Values from experiment

Co2SnTi (value for 0 K, for Sn) by measurement -> hyperfine field 84.5 kOe
Th2Fe17 (6c site, for Fe, 85 K) by measurement -> hyperfine field 313 kOe
CdCr2S4 (Fd-3m, polycrystal, spinel, isotropic part, for Cr, 4.2 K) by measurement -> hyperfine field 191 kOe
Fe2.9Sn0.1O4 (powder, Sn4+ on B site, for Sn, 80 K) by measurement -> hyperfine field 229 kOe
Sr2FeMoO6 (polycrystal, tetragonal double perovskite, mis-site Fe on Mo site, annealed 1300 C, for Fe, 10 K) by measurement -> hyperfine field 542 kOe
La0.8Sr0.2FeO3 (powder, Fe3+ sextet, 48% abundance, for Fe, 150 K) by measurement -> hyperfine field 558 kOe
Fe (dilute implanted impurity with two or more vacancies (131I source), for Xe) by measurement -> hyperfine field 270 kOe
La2NiO3.978 (internal field at La site, oxygen deficiency y=0.022, for La) by measurement -> hyperfine field 19.3 kOe